Values from experiment

compound	unit cell (experimental)
SrSnO3 (orthorhombic, Pbnm setting)	a = 5.7 Å, b = 5.7 Å, c = 8.05 Å